Experimental results

formula, source, density [g/cm³]
"Mn4Be3(SiO4)3S (helvine, calculated from X-ray cell)", lab-measured, 3.25
"Cu1.77S (digenite, pseudo-cubic, S-rich side, 298 K)", lab-measured, 5.602
"Cu2CdSnSe4 (tetragonal, experimental)", lab-measured, 5.76
"NaHCa2Al4(CO3)4(OH)10 (P4/nmm, tunisite)", lab-measured, 2.51
"Be3N2 (β, hexagonal, theoretical (X-ray) density)", lab-measured, 2.71
Ti3SiC2, lab-measured, 4.4
"Pb9Sb8S21 (semseyite, monoclinic, X-ray density)", lab-measured, 6.048
AlB12 (tetragonal), lab-measured, 2.55